Reported measurements

compound, source, thermal conductivity [W/(m K)]
Au (at liquid air temperature), measured, 335
"MgO (periclase, 1373 K)", measured, 5.86
CaF2 (373 K), measured, 9
"Al0.4Ga0.6N (film, 0.7 um thick HVPE film on sapphire, 300 K)", measured, 25
"SiC (ceramic, hot pressed, typical value)", measured, 110
FeS2 (273 K), measured, 38
"MgO (ceramic, 300 K)", measured, 37
"Pb (smoothed fit to data, 298 K)", measured, 35.363